Laboratory data

As measured, Dy (P63/mmc, hcp, 298 K) is found to have a standard entropy of 74.89 J/(mol K). CF0.597 ((C2F)n graphite fluoride, 298 K) was studied experimentally, and its standard entropy equals 14.71 J/(mol K). As measured, EuTe (Fm-3m, rock-salt, 298 K) is found to have a standard entropy of 113.8 J/(mol K). SbCl3 (298 K) was studied experimentally, and its standard entropy equals 186 J/(mol K). As measured, Mn2Sb (tetragonal, 298 K) is found to have a standard entropy of 136.8 J/(mol K). As measured, UO2.25 (β, 298.15 K) is found to have a standard entropy of 85.4 J/(mol K). As measured, Nb2O5 (α, 298 K) is found to have a standard entropy of 137.3 J/(mol K). AlCl3 (298 K) was studied experimentally, and its standard entropy equals 110.67 J/(mol K).